As measured, Ca3Al2Si3O12 (grossular) is found to have a density of 3.53 g/cm³.
K2B4O7(H2O)4 (orthorhombic) was studied experimentally, and its density equals 1.92 g/cm³.
As measured, Pr2SnS5 (orthorhombic, from X-ray cell) is found to have a density of 5.382 g/cm³.
As measured, Ca3Al2Si3O12 (Ia-3d, grossular (garnet), printed as specific gravity) is found to have a density of 3.56 g/cm³.